Values from experiment

PbBi2S4 (orthorhombic, incongruent) by measurement -> melting point 750 °C
CoBr2 (CdI2 type) by measurement -> melting point 676 °C
Si by measurement -> melting point 1411 °C
Cs2S4 by measurement -> melting point 160 °C
LiOH by measurement -> melting point 471.1 °C
MgO (Fm-3m, rock salt) by measurement -> melting point 2790 °C
Al6Si2O13 (mullite, incongruent, peritectic, approximate) by measurement -> melting point 1830 °C
ThBe2Si2O8 (monoclinic, approximate) by measurement -> melting point 1700 °C